composition & method & unit cell \\
\hline
Cs0.8UO3Cl0.8 (monoclinic, non-stoichiometric, x about 0.8) & experiment & a = 8.74 Å, b = 4.11 Å, c = 7.71 Å \\
BaCO3 (aragonite type, axes in printed order, longest first, not the Pnma setting) & experiment & a = 8.835 Å \\
Rh2CoSn (tetragonal, 293 K) & experiment & a = 4.114 Å, c = 6.906 Å \\
SiO2 (low cristobalite (tetragonal), 293 K) & experiment & a = 4.97 Å, c = 6.92 Å \\
Na2PO3F (β) & experiment & a = 5.416 Å, b = 6.929 Å, c = 19.08 Å \\
Ti0.507Co0.493 (cubic TiCo) & experiment & a = 2.997 Å \\
Dy(Fe0.7Co0.05Al0.25)2 (Fd-3m, C15 Laves, 300 K) & experiment & a = 7.451 Å \\
MnSe2 (Pa-3, pyrite, 795 K) & experiment & a = 6.491 Å \\